composition & method & optical gap [eV] \\
\hline
MgO (mostly optical values, may exceed electronic gap) & experiment & 8.0 \\
(In0.83Ga0.17)2O3 (film) & experiment & 3.22 \\
CsSnIBr2 (Tauc plot) & experiment & 1.65 \\
Ga2O3 (film, ε, direct transition assumed in fit, optical transmission) & experiment & 4.9 \\
K0.95Na0.05Ta0.60Nb0.40O3 (cubic, direct, (αhν)^2 extrapolation, Tauc plot, 298 K) & experiment & 3.2 \\
SnO2 (P42/mnm, rutile, natural crystal, optical absorption) & experiment & 3.54 \\
ZnO (P63mc, film, wurtzite, sol-gel, solution 2, preheated 300 C, annealed 700 C, optical transmittance) & experiment & 3.28 \\
Se (amorphous, film, obliquely deposited, annealed at 30 C, fit exponent n = 1.00, optical absorption) & experiment & 2.06 \\
TiO2 (anatase, indirect transitions) & experiment & 3.2 \\
YbS (Fm-3m, optical spectroscopy) & experiment & 0.98 \\
Cu2FeSnSe4 (I-42m, film, stannite, approximate, film grown at 400 C, UV-visible spectrophotometry) & experiment & 1.18 \\
C (amorphous, film, 500 eV C+ implanted, fluence 5e17, 0.03 H per C, from eps_i^0.5 plot, lower than usual Tauc gap, ellipsometry) & experiment & 0.5 \\
BiOBr (indirect, UV-Vis DRS Tauc plot) & experiment & 2.51 \\
Cs2Cd3Te4 (direct, from alpha^2 extrapolation, optical absorption) & experiment & 2.45 \\
ZnO (direct transition Tauc analysis, UV-Vis Tauc plot, 298 K) & experiment & 3.12 \\
LaCuOSe (film, 150 nm film) & experiment & 2.8 \\
TlS (R-3m, α-NaFeO2 type, normal conditions, approximate, optical absorption) & experiment & 1.0 \\
CdGeAs2 (I-42d, chalcopyrite, optical measurement) & experiment & 0.53 \\
Si (amorphous, 300 K) & experiment & 1.65 \\
GaSb (approximate transmission edge) & experiment & 0.69 \\
TiO2 (film, unimplanted passive film, not fully crystalline, indirect (n=2) extrapolation, approximate, photocurrent spectroscopy) & experiment & 3.45 \\
Ba3Ta5O14N (powder, indirect transition, diffuse reflectance Tauc plot) & experiment & 2.8 \\
MoO3 (film, CVD at 150 C, annealed at 300 C, mixed monoclinic and orthorhombic, Tauc plot) & experiment & 3.07 \\
Ge20Sn10Se58Sb12 (amorphous, film, Tauc plot) & experiment & 1.42 \\
ZnO (P63mc, film, wurtzite, diffuse reflectance) & experiment & 3.22 \\
ZnO (film, Nb-doped, direct, sputtered at 100 C, optical transmittance) & experiment & 3.44 \\
ZnO (film, 5 at% F-doped, SILAR-grown) & experiment & 3.24 \\
MoSe2 (monolayer, PL emission energy, photoluminescence, 298 K) & experiment & 1.55 \\
SrAl4O7 (powder, doped with 15% Dy3+, combustion synthesis, UV absorption) & experiment & 5.11 \\
ZnO (film, Al-doped, sputtered in Ar at room temperature, Tauc plot, 298 K) & experiment & 3.13 \\
As (amorphous, film, sputtered, approximate) & experiment & 1.1 \\
EuTe (film, epitaxial on BaF2(111), optical transmittance) & experiment & 2.26 \\